Laboratory data

| compound | static permittivity, measured |
|---|---|
| ZnO (along c) | 11 |
| K0.46Na0.46Ag0.08Nb0.92Ta0.08O3 (ceramic, perovskite, at 10 kHz) | 683 |
| BeO | 7.5 |
| Li2B4O7 (clamped (constant strain), along c, 298 K) | 8.13 |